Values from experiment

According to lab measurements, Ca (enthalpy of atomization at 298 K, 298 K) has a cohesive energy of 178 kJ/mol.

According to lab measurements, Ir (atomization enthalpy at 298 K, 298 K) has a cohesive energy of 665 kJ/mol.

According to lab measurements, Re (hcp, enthalpy of atomisation at 298 K, 298 K) has a cohesive energy of 776 kJ/mol.

According to lab measurements, Re (hcp, heat of atomization at 298 K, 298 K) has a cohesive energy of 792 kJ/mol.

In the laboratory, Pb shows a cohesive energy of 195 kJ/mol.

According to lab measurements, Pd (fcc, heat of sublimation) has a cohesive energy of 378.2 kJ/mol.

In the laboratory, Pb (enthalpy of atomisation) shows a cohesive energy of 195 kJ/mol.

In the laboratory, Si (0 K) shows a cohesive energy of 451 kJ/mol.

According to lab measurements, Zn (enthalpy of atomization from standard state, 298 K) has a cohesive energy of 131 kJ/mol.

In the laboratory, S (atomisation enthalpy at 298 K, 298 K) shows a cohesive energy of 276.98 kJ/mol.

According to lab measurements, CaSO4 (enthalpy of atomisation at 298.15 K, 298 K) has a cohesive energy of 2887.8 kJ/mol.

In the laboratory, Po (enthalpy of atomization at room temperature, 298 K) shows a cohesive energy of 142 kJ/mol.

According to lab measurements, Pb (sublimation enthalpy at 298 K, 298 K) has a cohesive energy of 195.2 kJ/mol.

According to lab measurements, Nb (enthalpy of atomisation at 298.15 K, 298.15 K) has a cohesive energy of 725.9 kJ/mol.

According to lab measurements, Ba (enthalpy of atomisation) has a cohesive energy of 180 kJ/mol.

According to lab measurements, Ag (enthalpy of atomisation at 298.15 K, 298 K) has a cohesive energy of 284.9 kJ/mol.

According to lab measurements, Tl (standard enthalpy of atomization, 298 K) has a cohesive energy of 182 kJ/mol.

According to lab measurements, Yb (standard enthalpy of atomisation) has a cohesive energy of 153 kJ/mol.

In the laboratory, Y (standard enthalpy of atomisation at 298.15 K, 298 K) shows a cohesive energy of 421.3 kJ/mol.

In the laboratory, Sb (standard atomisation enthalpy at 298 K, 298.15 K) shows a cohesive energy of 254.4 kJ/mol.

In the laboratory, B (enthalpy of atomisation at 25 C, 298 K) shows a cohesive energy of 565 kJ/mol.

In the laboratory, Cu (fcc, standard enthalpy of atomization at 298 K, 298 K) shows a cohesive energy of 337.6 kJ/mol.

In the laboratory, Ta (standard enthalpy of atomisation) shows a cohesive energy of 782 kJ/mol.

According to lab measurements, SnO2 (atomisation enthalpy at 298 K, 298 K) has a cohesive energy of 1381.1 kJ/mol.

In the laboratory, Ca (atomisation enthalpy at 298.15 K, 298.15 K) shows a cohesive energy of 178 kJ/mol.

According to lab measurements, Zn (hcp, heat of atomization at 298 K, 298 K) has a cohesive energy of 131 kJ/mol.

According to lab measurements, Cu (atomization enthalpy at 298 K, 298 K) has a cohesive energy of 337.6 kJ/mol.

In the laboratory, Nb (enthalpy of atomization to monatomic gas at 298 K, 298 K) shows a cohesive energy of 722.6 kJ/mol.

According to lab measurements, Cs (enthalpy of formation of gaseous atoms at 298 K, 298 K) has a cohesive energy of 79 kJ/mol.

According to lab measurements, Ru (standard enthalpy of atomisation) has a cohesive energy of 650.6 kJ/mol.

In the laboratory, Si (enthalpy of atomisation at 298.15 K, 298.15 K) shows a cohesive energy of 455.6 kJ/mol.

In the laboratory, K (Im-3m, bcc, standard sublimation enthalpy) shows a cohesive energy of 90 kJ/mol.